Measured properties

Experiments find that V (Im-3m, bcc, non-Arrhenius overall; paired with the higher of two activation energies, for V) has a diffusion prefactor D0 of 130 cm²/s.
Experiments find that U (γ, for Nb, 1050 to 1350 K) has a diffusion prefactor D0 of 0.049 cm²/s.
Experiment gives Sn (for Sn, along c) a diffusion prefactor D0 of 7.7 cm²/s.
Experiment gives Si (intrinsic, singly negative vacancy term, for Bi) a diffusion prefactor D0 of 396 cm²/s.
Experiments find that Zr0.9363Fe0.0637 (polycrystal, for Zr, 1276 to 1513 K) has a diffusion prefactor D0 of 0.0526 cm²/s.
Experiments find that Nb (dilute limit, for D) has a diffusion prefactor D0 of 0.00052 cm²/s.
Experiment gives Ni0.8152Mn0.1681Cu0.0167 (for Mn) a diffusion prefactor D0 of 0.21 cm²/s.
Experiments find that W (for W) has a diffusion prefactor D0 of 1.88 cm²/s.
Experiment gives CdTe (Te saturated, for Te, 783 to 1053 K) a diffusion prefactor D0 of 0.00017 cm²/s.
Experiments find that Fe (α, chemical diffusion, about 0.7-3.0 at.% Ti, for Ti, 1348 to 1498 K) has a diffusion prefactor D0 of 3.15 cm²/s.
Experiment gives Th (Fm-3m, α, fcc, for C, 1273 to 1473 K) a diffusion prefactor D0 of 0.027 cm²/s.
Experiment gives Ag0.9911Sb0.0089 (for Ag, 823 to 1173 K) a diffusion prefactor D0 of 0.3 cm²/s.
Experiments find that Ti (polycrystal, β, low-energy term of two-exponential fit, for Ni, 1203 to 1923 K) has a diffusion prefactor D0 of 0.017 cm²/s.
Experiment gives InSb (high Zn concentration, for Zn) a diffusion prefactor D0 of 6.3e+08 cm²/s.
Experiments find that Fe (Im-3m, bcc, paired with paramagnetic Q 272.8 kJ/mol, for Mo) has a diffusion prefactor D0 of 31 cm²/s.
Experiments find that Pd (for H) has a diffusion prefactor D0 of 0.0025 cm²/s.
Experiment gives Pt (for Au) a diffusion prefactor D0 of 0.13 cm²/s.
Experiment gives Zr0.48Nb0.52C0.8 (for C, 2500 to 3100 K) a diffusion prefactor D0 of 0.84 cm²/s.
Experiment gives Fe (α, for N) a diffusion prefactor D0 of 0.0077 cm²/s.
Experiments find that Fe (Im-3m, bcc, interstitial solute, for C) has a diffusion prefactor D0 of 0.02 cm²/s.
Experiment gives Fe0.98Zn0.02 (α, chemical diffusion, paramagnetic region, for Zn, 1072 to 1169 K) a diffusion prefactor D0 of 38 cm²/s.
Experiments find that Ag0.9948Pb0.0052 (polycrystal, for Pb, 973 to 1073 K) has a diffusion prefactor D0 of 0.38 cm²/s.
Experiments find that Tl (P63/mmc, hcp, for Tl, in the basal plane) has a diffusion prefactor D0 of 0.4 cm²/s.
Experiments find that Ce (polycrystal, δ, for Gd, 1003 to 1048 K) has a diffusion prefactor D0 of 0.012 cm²/s.
Experiments find that Si (interstitial solute, for Zn) has a diffusion prefactor D0 of 0.1 cm²/s.
Experiments find that Si (amorphous, film, undoped a-Si:H, 9.4 at.% H, for H) has a diffusion prefactor D0 of 0.0081 cm²/s.
Experiments find that Ni (low-energy term of two-exponential fit, for Ni, 879 to 1673 K) has a diffusion prefactor D0 of 0.85 cm²/s.
Experiment gives W (for Nb, 1578 to 2640 K) a diffusion prefactor D0 of 3 cm²/s.
Experiments find that Hf (β, for O, 2088 to 2403 K) has a diffusion prefactor D0 of 0.32 cm²/s.
Experiments find that NaCl (high impurity concentration limit, for Zn, 823 to 1053 K) has a diffusion prefactor D0 of 0.00015 cm²/s.
Experiment gives CdTe (effective, at Cd pressure P(Cd, c.s.), for Ge, 903 to 1203 K) a diffusion prefactor D0 of 0.00164 cm²/s.
Experiment gives ZnO (in oxygen, for Zn, 1273 to 1538 K) a diffusion prefactor D0 of 1.25e-05 cm²/s.